Experiment gives Zn (for Zn-Zn) a bond length of 2.68 Å.
Experiments find that K2SbPO6 (Pnma, for P-O) has a bond length of 1.5 Å.